Laboratory data

- MoS2 (2H): unit cell (experimental) a = 3.16 Å